Measured properties

Q: What magnetic order has been measured for CePd5Al2 (I4/mmm, ZrNi2Al5 type)?
A: antiferromagnetic.

Q: What magnetic order has been measured for Cr2Si2Te6?
A: ferromagnetic.

Q: What magnetic order has been measured for BiFeO3 (R3c, rhombohedral perovskite, G-type with long-period cycloidal modulation)?
A: antiferromagnetic.

Task: give the experimental result for Co(ReO4)2.
Answer: magnetic order ferromagnetic

Q: What magnetic order has been measured for MnAl (ε, hcp, near-stoichiometric composition)?
A: antiferromagnetic.

Task: give the experimental result for Sr2FeMoO6 (polycrystal).
Answer: magnetic order ferrimagnetic

Task: give the experimental result for Ga0.967Mn0.033As (film).
Answer: magnetic order ferromagnetic

Task: give the experimental result for FeWO4 (monoclinic).
Answer: magnetic order antiferromagnetic